Gap
- Cs3Cu2I5: 3.8 eV
- Cs2Te: 3.3 eV